Values from experiment

Measurements on Ta2O5 (rhombic) yield a density of 8.24 g/cm³. Measurements on Fe2O3 (R-3c, hematite, X-ray density from cell volume) yield a density of 5.255 g/cm³. Measurements on Sn (I41/amd, β, tetragonal A5) yield a density of 7.281 g/cm³. Measurements on TlBr0.42I0.58 (KRS-5, nominal composition, 298 K) yield a density of 7.37 g/cm³. By experiment, one obtains for KCl (1023 K) a density of 1.7932 g/cm³. Measurements on K2SO4(SbF3)2 (P21/c, monoclinic, measured density) yield a density of 3.56 g/cm³. By experiment, one obtains for Pb2As2S5 (dufrénoysite, natural mineral, specific gravity) a density of 5.549 g/cm³. Measurements on TiAl (P4/mmm, L1_0) yield a density of 3.89 g/cm³. Measurements on Zr(SO4)2(H2O) (P-1, γ) yield a density of 2.93 g/cm³. By experiment, one obtains for Am2O3 (hexagonal, 298 K) a density of 11.77 g/cm³. Measurements on MgCr2O4 (Fd-3m, spinel) yield a density of 4.41 g/cm³. By experiment, one obtains for CuPbAsS3 (seligmannite, calculated from X-ray cell) a density of 5.42 g/cm³. By experiment, one obtains for U (α, 298 K) a density of 19.05 g/cm³. By experiment, one obtains for Sb2O3 (Pccn, valentinite) a density of 5.67 g/cm³. By experiment, one obtains for Na5Al5Si19O48(H2O)12 (C2/m, dachiardite) a density of 2.165 g/cm³. Measurements on UO2 (fcc, crystal density) yield a density of 10.96 g/cm³. Measurements on (Mg0.2Fe0.8)3Al2Si3O12 (almandite-pyrope, garnet, 296 K) yield a density of 4.16 g/cm³. By experiment, one obtains for VN0.87 (Fm-3m, powder, rock salt (B1), γ, 298 K) a density of 5.988 g/cm³. By experiment, one obtains for CaMg(B3O3(OH)5)2(H2O)6 (C2/c, inderborite, measured specific gravity) a density of 2 g/cm³. By experiment, one obtains for UN2 (Fm-3m, fluorite, theoretical (X-ray) density) a density of 11.73 g/cm³. By experiment, one obtains for Ca4B4(BO4)(SiO4)3(OH)3(H2O) (bakerite) a density of 2.88 g/cm³. By experiment, one obtains for MgI2 a density of 4.4 g/cm³. By experiment, one obtains for Mg6Fe2(OH)16CO3(H2O)4 (pyroaurite) a density of 2.12 g/cm³. Measurements on KAlSi3O8 (microcline, approximate) yield a density of 2.54 g/cm³.